Measured properties

By experiment, one obtains for Ho2Fe3Si5 (P4/mnc, Sc2Fe3Si5 type, for Ho) an effective paramagnetic moment of 10.4 μB.
Measurements on Dy (for Dy) yield an effective paramagnetic moment of 10.64 μB.